Task: give the experimental result for Na2Ca2(Al2Si3O10)3(H2O)8 (mesolite).
Answer: monoclinic angle β 90 °